Measured properties

| compound | refractive index, measured |
|---|---|
| PbNb4O11 (at 1064.2 nm, along c, 298 K) | 2.3254 |
| Na4CaAl12(PO4)8(OH)18(H2O)6 (at 589 nm, wardite, natural crystal, Fairfield, along c) | 1.599 |
| KAg(CN)2 (at 589 nm, middle principal value) | 1.4915 |
| Sc2O3 (at 589 nm, cubic) | 1.9943 |
| CrF2 (at 589 nm, middle principal value) | 1.511 |
| GaAs (at 600 nm, 300 K) | 3.85 |
| LiNbO3 (film, at 632.8 nm, liquid-phase epitaxial film on Z-cut LiTaO3, along c) | 2.191 |
| Mg3Pr2(NO3)12(H2O)24 (at 589 nm, hexagonal, in the basal plane) | 1.5255 |